| Material | Bandgap (eV) |
|---|---|
| PbBi2Nb2O9 | 2.88 |
| K0.5Bi0.5TiO3 | 3.01 |